Measured properties

Measurements on Mg1.8Fe0.2SiO4 (olivine, 1100 K) yield an elastic constant C22 of 172.3 GPa.